Experimental results

HfB by measurement -> superconducting temperature 3.1 K
W2C by measurement -> superconducting temperature 2.7 K
La1.8Sr0.2CuO4 (tetragonal, midpoint, annealed in air, oxygen content nominal (4-y)) by measurement -> superconducting temperature 36 K
Y2O2Bi (I4/mmm, polycrystal, ThCr2Si2 type, approximate; only with excess interstitial oxygen, pristine Y2O2Bi not superconducting) by measurement -> superconducting temperature 2 K
SN (polythiazyl, (SN)x) by measurement -> superconducting temperature 0.3 K
Bi2Sr2CaCu2O8 (film, 2212, as-grown MBE film on LaAlO3(100), grown at 750 C, oxygen content not determined) by measurement -> superconducting temperature 70 K
Nb0.300Ti0.664W0.036 (alloy with 48 wt.% Ti, 10 wt.% W) by measurement -> superconducting temperature 7.5 K
Nb3Ir (Pm-3n, A15, highest reported, composition may deviate from 3:1) by measurement -> superconducting temperature 3.2 K